Values from experiment

Experiment gives Nb (298 K) a heat capacity of 24.67 J/(mol K).

Experiments find that NbC0.81 (ordered carbon vacancies, smoothed, 298.16 K) has a heat capacity of 33.7 J/(mol K).

Experiments find that ThO2 has a heat capacity of 60.6 J/(mol K).

Experiments find that NaNO3 (273 K) has a heat capacity of 85.4 J/(mol K).

Experiments find that Cr (mean over the range, 293 to 373 K) has a heat capacity of 24.1 J/(mol K).

Experiments find that S (crII, 298.15 K) has a heat capacity of 22.69 J/(mol K).

Experiments find that TiB2 (298 K) has a heat capacity of 44.1 J/(mol K).

Experiments find that Ce2(SO4)3 (monoclinic, 298 K) has a heat capacity of 281 J/(mol K).

Experiments find that CaF2 (cubic) has a heat capacity of 71.16 J/(mol K).

Experiments find that Ga2O3 (298.15 K) has a heat capacity of 92.15 J/(mol K).

Experiments find that Mg3Al2Si3O12 (pyrope, 298 K) has a heat capacity of 325.76 J/(mol K).

Experiments find that CuSO4 (Pnma, orthorhombic, 298 K) has a heat capacity of 102 J/(mol K).